composition & method & isomer shift [mm/s] \\
\hline
Gd2O3 (cubic, 8b site, relative to 155Eu/154SmPd3 source at 12 K, for Gd, 12 K) & experiment & 0.51 \\
Fe2O3 (R-3c, powder, hematite (α), against metallic iron, for Fe, 298 K) & experiment & 0.37 \\
Fe8O8(OH)6SO4 (powder, schwertmannite, against metallic Fe, second doublet distribution, for Fe, 295 K) & experiment & 0.39 \\
(Y0.85Ca0.15)(SrBa)Cu2.49Fe0.01(BO3)0.50O5.50 (P4/mmm, polycrystal, vs metallic Fe at RT; species A, fourfold planar Cu(1) site, for Fe, 298 K) & experiment & 0.14 \\
Fe6(OH)12SO4 (green rust two, GR2(SO4), relative to alpha-Fe; Fe(II) site D1; interlayer water omitted from formula, for Fe, 78 K) & experiment & 1.3 \\
BaFeO4 (relative to 57Co in Pt source, for Fe, 298 K) & experiment & -1.2 \\
Ca1.1Mg0.5Fe0.3Mn0.1(CO3)2 (ankerite, against metallic Fe; octahedral Fe2+, for Fe, 298 K) & experiment & 1.2 \\
Ca2.4Ce0.6Zr2Fe2.93O12 (I41/acd, tetragonal garnet, relative to alpha-Fe, octahedral B site, for Fe) & experiment & 0.45 \\
GdAl2 (dilute 119Sn impurity in host; relative to room-temperature CaSnO3 source, for Sn, 5 K) & experiment & 1.9 \\
FeAsS (arsenopyrite, relative to α-Fe, natural mineral, for Fe) & experiment & 0.34 \\
Fe0.7Mn0.215Al0.075C0.01 (polycrystal, fcc austenite, relative to alpha-Fe, singlet fit, for Fe, 298 K) & experiment & -0.06 \\
Sm2Te3 (relative to 149Eu in EuF3 source, for Sm) & experiment & -0.1 \\
Na2TeO4 (relative to I-125 in Cu source, for Te) & experiment & -1 \\
FeNb0.6W0.4O4 (Fe3+ doublet, relative to Rh matrix, for Fe, 77 K) & experiment & 0.37 \\
Pt (dilute 57Co/57Fe impurity in host, against iron metal at room temperature, for Fe) & experiment & 0.35 \\
Fe2O3 (R-3c, powder, hematite, against 57Fe in Rh; minor phase in strontium ferrite, for Fe, 298 K) & experiment & 0.24 \\
(NH4)2FeF5 (α, relative to metallic iron at 300 K, for Fe, 300 K) & experiment & 0.43 \\
CuFeS2 (chalcopyrite, relative to alpha-Fe, second of two fitted Fe sites, for Fe, 110 K) & experiment & 0.38 \\